Experimental results

[measured] SiO2 (amorphous, film, thermal oxide, 300 K): thermal conductivity = 0.0128 W/(cm K)
[measured] Zr: thermal conductivity = 0.225 W/(cm K)
[measured] Cu (solid near melting point): thermal conductivity = 3.3 W/(cm K)
[measured] BN (F-43m, polycrystal, cubic, peak value over temperature; compact pressed at 2190 C for 2-3 min): thermal conductivity = 4.8 W/(cm K)
[measured] Ti (1800 K): thermal conductivity = 0.271 W/(cm K)
[measured] GaAs (n-type): thermal conductivity = 0.45 W/(cm K)
[measured] CaO (ceramic, 91% dense (8.75% porosity), 341.2 K): thermal conductivity = 0.123 W/(cm K)
[measured] Hg (solid, in the basal plane): thermal conductivity = 0.29 W/(cm K)
[measured] Bi2(SnO3)3 (specimen density 7.64 g/cm3, 339.3 K): thermal conductivity = 0.0259 W/(cm K)
[measured] Bi2(SnO3)3 (ceramic, sample density 7.60 g/cm3, 319.1 K): thermal conductivity = 0.0277 W/(cm K)
[measured] Ta2N (300 K): thermal conductivity = 0.05 W/(cm K)
[measured] C (Fd-3m, diamond, natural type IIA diamond, 298 K): thermal conductivity = 22.2 W/(cm K)
[measured] Bi2Te3 (lattice part, extrapolated to zero electrical conductivity, in the basal plane, 300 K): thermal conductivity = 0.0157 W/(cm K)
[measured] MgO (2000 K): thermal conductivity = 0.09 W/(cm K)
[measured] BN (hexagonal, pyrolytic (CVD), turbostratic, along c, 293 K): thermal conductivity = 0.014 W/(cm K)
[measured] Ge: thermal conductivity = 0.636 W/(cm K)
[measured] Co (hexagonal): thermal conductivity = 0.89 W/(cm K)
[measured] Fe (high-purity specimen, 600 K): thermal conductivity = 0.547 W/(cm K)
[measured] Si (film, polycrystalline, p+ doped, resistivity 5.8 mohm cm, 300 K): thermal conductivity = 0.17 W/(cm K)
[measured] GaP (290 K): thermal conductivity = 1.09 W/(cm K)
[measured] Mg (high-purity specimen, 300 K): thermal conductivity = 1.56 W/(cm K)
[measured] N2 (solid, solid nitrogen, approximate value, 50 K): thermal conductivity = 0.002 W/(cm K)
[measured] W (273 K): thermal conductivity = 1.675 W/(cm K)
[measured] Y3Al5O12 (garnet): thermal conductivity = 0.13 W/(cm K)
[measured] ZnO (500 K): thermal conductivity = 0.13 W/(cm K)
[measured] Dy (polycrystal, provisional value, 273.2 K): thermal conductivity = 0.105 W/(cm K)
[measured] ZnO (ceramic, sintered, density 5.28 g/cm3, second run, 418.4 K): thermal conductivity = 0.226 W/(cm K)
[measured] GaN (approximate value, dislocation density below mid 10^6): thermal conductivity = 2.3 W/(cm K)
[measured] KH2AsO4 (below Curie temperature, along c, 72.3 K): thermal conductivity = 0.0548 W/(cm K)
[measured] W (at least 99.9% pure, 3000 K): thermal conductivity = 0.915 W/(cm K)
[measured] Se (along c, 273.2 K): thermal conductivity = 0.0481 W/(cm K)
[measured] Cu (low temperature, purity-dependent, 4.2 K): thermal conductivity = 7 W/(cm K)